Values from experiment

PbTe (cubic, to orthorhombic structure, approximate) | measured | transition pressure 5 GPa
CaO (Fm-3m, rocksalt (B1), to B2 structure, 298 K) | measured | transition pressure 60 GPa
GaAs | measured | transition pressure 19.3 GPa
FePO4 (P3121, α, berlinite, approximate, static compression, to undetermined high-pressure structure) | measured | transition pressure 3 GPa